Zn₄B₆O₁₃ is an insulator. Its band gap is 5.8 eV. SrGeOSe₂ is characterized by a band gap of approximately 3.16 eV.